Values from experiment

Cr0.5Li1.5VO4 (Fd-3m, spinel) by measurement -> unit cell a = 8.195 Å